Reported measurements

formula, source, refractive index
"Al6(BO3)5F3 (P63/m, at 589 nm, jeremejevite, uniaxial outer zone, along c)", experimental, 1.64
"CaAl2Si2O8 (at 589 nm, anorthite, natural, 98 mol% anorthite, middle principal value)", experimental, 1.5833
"Mg7(PO4)2(OH)8 (P21/c, at 589 nm, raadeite, greatest principal value)", experimental, 1.6088
"Mg3BeAl8O16 (at 589 nm, taaffeite, natural gemstone 1, in the basal plane)", experimental, 1.723
"AlP (zincblende, 298 K)", experimental, 3
"SiO2 (at 450 nm, quartz, in the basal plane)", experimental, 1.553
"MgSO4(H2O)7 (at 589 nm, epsomite, single listed value for anisotropic crystal)", experimental, 1.45
"KAlSi3O8 (at 589 nm, microcline, greatest principal value)", experimental, 1.529
"ZnS (at 4300 nm, Irtran 2)", experimental, 2.25
"Al2(PO4)(OH)3 (C2/m, at 589 nm, augelite, middle principal value)", experimental, 1.5759
"Cu(UO2)2(AsO4)2(H2O)8 (at 589 nm, metazeunerite, along c)", experimental, 1.626
"Al2(PO4)(OH)3 (at 589 nm, augelite, greatest principal value)", experimental, 1.588
"RbAlSiO4 (at 589 nm, middle principal value)", experimental, 1.53
"Zr(SO4)2(H2O)4 (at 589 nm, middle principal value)", experimental, 1.655
"KBr (at 508.5 nm, 296 K)", experimental, 1.5685
"PbSO4 (at 589 nm, anglesite, least principal value, 293 K)", experimental, 1.8771
GaP, experimental, 3.32
"KClO3 (P21/m, at 589 nm, monoclinic, middle principal value)", experimental, 1.5167
"MgO (Fm-3m, cubic, far infrared, below TO phonon (static), 298 K)", experimental, 3.2
"Na2ZrSi4O11 (at 589 nm, vlasovite, greatest principal value)", experimental, 1.625
"K2SO4 (at 486.1 nm, arcanite, middle principal value)", experimental, 1.4995
"MgAl2O4 (Fd-3m, at 671 nm, spinel, natural, pink)", experimental, 1.7121
"Ca(UO2)2(PO4)2(H2O)3 (P4/mmm, at 589 nm, meta-autunite (9 A hydrate), tetragonal P4/mmm, in the basal plane)", experimental, 1.604
"Cu2OSO4 (at 589 nm, greatest principal value)", experimental, 1.88
"Ca2V10O25 (at 589 nm, melanovanadite, least principal value)", experimental, 1.73
"LiNbO3 (R3c, at 120 to 150 GHz, in the basal plane)", experimental, 7.2
"(NH4)2Mn(SO4)2(H2O)6 (at 434 nm, greatest principal value, 298 K)", experimental, 1.5025
"TlBr (n_infinity, electronic long-wavelength limit)", experimental, 2.271
"Ni3(AsO4)2(H2O)8 (at 589 nm, greatest principal value)", experimental, 1.687
"K6Ce4(SO4)9(H2O)8 (C2/c, at 488 nm, monoclinic, greatest principal value, 298 K)", experimental, 1.573
"Mn4Zn3(CO3)2(OH)10 (C2/c, at 589 nm, loseyite, natural mineral, minor Mg substitution, greatest principal value)", experimental, 1.676
"NaAlO2 (Pna21, at 589 nm, orthorhombic, least principal value)", experimental, 1.566